Measured properties

## MgGd2S4 (I-43d, Th3P4 type)
Measured results
unit cell: a = 8.359 Å

## ZrH1.92 (ε, face-centred tetragonal cell, in two-phase Zr-Y hydride, 298 K)
Measured results
unit cell: c = 4.453 Å

## CsNiBr3 (hexagonal, cell with a = 7.50 A)
Measured results
unit cell: c = 6.24 Å

## PdMg (Pm-3m, B2)
Measured results
unit cell: a = 3.12 Å

## GaP0.2As0.8
Measured results
unit cell: a = 5.61 Å

## Ca2Al0.57Fe1.43O5
Measured results
unit cell: a = 5.38 Å, b = 14.61 Å, c = 5.588 Å

## Bi4Ti3O12 (Aurivillius, B1a1)
Measured results
unit cell: b = 5.408 Å

## Ta2B (I4/mcm, CuAl2 type)
Measured results
unit cell: c = 4.867 Å